Values from experiment

## GaAs (deep native donor, approximate value, for EL2 (As antisite or antisite complex))
Experimental results
defect level below the conduction band: 0.78 eV

## Si (donor, ionization energy, for As)
Experimental results
defect level below the conduction band: 0.054 eV

## SiC (P63mc, 6H, donor, shallower of two levels, for P)
Experimental results
defect level below the conduction band: 0.085 eV

## Ge (deep level of multiply occupiable impurity, for Au)
Experimental results
defect level below the conduction band: 0.04 eV

## Si (donor, substitutional, for As)
Experimental results
defect level below the conduction band: 0.053 eV

## SiC (P63mc, 4H, donor, cubic site, approximate, P-implanted epilayer, for P)
Experimental results
defect level below the conduction band: 0.093 eV

## Si (donor, for B interstitial)
Experimental results
defect level below the conduction band: 0.12 eV

## GaP (donor, ionisation energy, rounded value, for S)
Experimental results
defect level below the conduction band: 0.1 eV

## Si (donor (0/+), bond-centred interstitial H, ionization enthalpy, for H)
Experimental results
defect level below the conduction band: 0.175 eV

## Si (thermal activation energy of trapped electron, heavily irradiated, for oxygen-vacancy pair)
Experimental results
defect level below the conduction band: 0.2 eV

## Si (donor, for Mg)
Experimental results
defect level below the conduction band: 0.25 eV

## Si (interstitial, for Ti)
Experimental results
defect level below the conduction band: 0.27 eV

## GaAs (F-43m, zincblende, donor, for Se)
Experimental results
defect level below the conduction band: 0.00589 eV

## AlSb (donor, for Se)
Experimental results
defect level below the conduction band: 0.147 eV

## Si (substitutional-interstitial pair, for Ag-Ag pair)
Experimental results
defect level below the conduction band: 0.28 eV

## CdTe (donor, listed as V_Te+, for Te vacancy)
Experimental results
defect level below the conduction band: 0.023 eV

## Si (deep level of multiply occupiable impurity, for Au)
Experimental results
defect level below the conduction band: 0.54 eV

## GaAs (deep acceptor, Cr3+/Cr2+ transition, Ga site, for Cr)
Experimental results
defect level below the conduction band: 0.79 eV

## Si (diamond, donor, substitutional, for Sb)
Experimental results
defect level below the conduction band: 0.039 eV

## GaAs (donor, for Pb)
Experimental results
defect level below the conduction band: 0.0058 eV

## Ge (apparent enthalpy, irradiated n-type, for divacancy)
Experimental results
defect level below the conduction band: 0.29 eV

## ZnO (film, donor, polycrystalline sputtered film, for Al)
Experimental results
defect level below the conduction band: 0.08 eV

## Si (donor, probably interstitial, for Re)
Experimental results
defect level below the conduction band: 0.35 eV

## SiC (P63mc, 4H, donor, thermal ionisation energy, one of two levels, for N)
Experimental results
defect level below the conduction band: 0.09 eV

## Si (for Mn)
Experimental results
defect level below the conduction band: 0.43 eV

## Si (donor, for Sb)
Experimental results
defect level below the conduction band: 0.043 eV

## Si (electron trap E(270), activation energy, n-type, for Ti-H complex)
Experimental results
defect level below the conduction band: 0.56 eV

## Si (deep level, for Zn)
Experimental results
defect level below the conduction band: 0.47 eV

## RbCl (thermal ionization energy of the metastable shallow state, not the F center ground state, for F center with shallowly trapped extra electron (bound polaron))
Experimental results
defect level below the conduction band: 0.28 eV

## Ge (shallow donor, for Li)
Experimental results
defect level below the conduction band: 0.0095 eV

## CdTe (donor, +/2+ transition, V-doped crystals, for Te antisite on Cd site)
Experimental results
defect level below the conduction band: 0.2 eV

## InP (deep acceptor, substitutional on In site, approximate, for Fe)
Experimental results
defect level below the conduction band: 0.64 eV